As measured, Cu0.854Zn0.146 (15 wt% Zn) is found to have a Young's modulus of 122 GPa. MgAl2O4 (ceramic, spinel, sintered, 3-10% porosity) was studied experimentally, and its Young's modulus equals 240 GPa. SiC (298 K) was studied experimentally, and its Young's modulus equals 483 GPa. Zn (polycrystal, rolled) was studied experimentally, and its Young's modulus equals 82.87 GPa. Si (film, polysilicon, 3.5 um thick) was studied experimentally, and its Young's modulus equals 168 GPa. As measured, C60 (Fm-3m, fcc, 298 K) is found to have a Young's modulus of 9.8 GPa. Si ((100) face, Si(100) sample) was studied experimentally, and its Young's modulus equals 130 GPa. As measured, Mg is found to have a Young's modulus of 42 GPa. As measured, Ag (nominal value, 300 K) is found to have a Young's modulus of 76 GPa. As measured, Cu (polycrystal, wire) is found to have a Young's modulus of 108.9 GPa. Ge (along [100], 298 K) was studied experimentally, and its Young's modulus equals 103 GPa. As measured, MoSi2 is found to have a Young's modulus of 420 GPa. As measured, Si (film 255 nm thick, along [110]) is found to have a Young's modulus of 171 GPa. As measured, Ti (polycrystal, hcp, Hill average of single-crystal constants) is found to have a Young's modulus of 114.6 GPa. As measured, Al2O3 is found to have a Young's modulus of 421 GPa. Ag (Fm-3m, fcc) was studied experimentally, and its Young's modulus equals 79 GPa. As measured, Nb2O5 (ceramic, hot pressed, approximate, 293 K) is found to have a Young's modulus of 150 GPa. As measured, Al (typical approximate value, possibly cold-worked) is found to have a Young's modulus of 71 GPa. As measured, TiN (film, coating on carburised steel) is found to have a Young's modulus of 360 GPa. SiC (ceramic, sintered with additives, 298 K) was studied experimentally, and its Young's modulus equals 400 GPa. KAl2(AlSi3O10)(OH)2 (mica, basal cleavage) was studied experimentally, and its Young's modulus equals 170 GPa. As measured, Zn (hexagonal) is found to have a Young's modulus of 92.18 GPa. As measured, CaF2 (ceramic, hot pressed, 298 K) is found to have a Young's modulus of 98.6 GPa. WC (297 K) was studied experimentally, and its Young's modulus equals 669 GPa. Ti0.907Mo0.093 (polycrystal, β (bcc), Ti-17Mo by mass, solution treated and quenched) was studied experimentally, and its Young's modulus equals 73 GPa. Ta (polycrystal, wire, tensile modulus) was studied experimentally, and its Young's modulus equals 186 GPa. As measured, Cu0.697Al0.303 (γ, cubic with 52 atoms, 15.6 wt% Al, 293 K) is found to have a Young's modulus of 200.06 GPa. As measured, TiB2 (fibre, tensile modulus) is found to have a Young's modulus of 510 GPa. Rb was studied experimentally, and its Young's modulus equals 2.3 GPa. Cd was studied experimentally, and its Young's modulus equals 50 GPa. Al (film, 30 nm thick, sputtered) was studied experimentally, and its Young's modulus equals 60.2 GPa. ZnS (polycrystal, multispectral grade, vapor deposited, 773 K) was studied experimentally, and its Young's modulus equals 53 GPa.